Laboratory data

| composition | activation energy of diffusion [kcal/mol], experimental |
|---|---|
| Zn0.997Cu0.003 (for Zn, in the basal plane) | 26 |
| Ti0.903Mn0.097 (polycrystal, for Ti, 1133 to 1723 K) | 41 |